Reported measurements

## PbSe
Lab-measured results
zone-centre TO phonon: 48 cm⁻¹